| formula | breakdown field [MV/cm], measured |
|---|---|
| Si (Fd-3m, diamond, 300 K) | 0.3 |
| Si3N4 (amorphous, film) | 4 |
| GaN (bulk) | 3.3 |
| SiC (F-43m, 3C, doping level 2.0e15 cm-3) | 0.8 |
| GaN | 3.5 |
| Al2O3 (amorphous, film, solution-processed AlxOy film annealed at 350 °C, in capacitor, may contain residual hydroxide) | 2.8 |
| Al2O3 (film) | 4 |
| SiO2 (amorphous, film, deposited from TEOS) | 10 |
| MgF2 | 2 |
| Bi2O3 (film, reactively sputtered film) | 0.7 |
| Al2O3 (ceramic, 99.6% alumina, 0.64 mm thick) | 0.24 |
| KMg3(AlSi3O10)(OH)2 (phlogopite, natural amber mica) | 1.2 |